Reported measurements

In the laboratory, ZnCO3 (293 K) shows a density of 4400 kg/m³.